Rh₃Si₅Y₂ is a metal (Eg = 0 eV). What is the band gap of RhZr₂? It has none, as it is a metal. Lanthanum rhodate (LaRhO₃)'s band gap is approximately 1.6 eV. The band gap of CeRh₂Si₂ is 0 eV, as it is metallic. Rh₂Te is a metal, with no band gap. For Rh₃Th₇, the band gap is zero.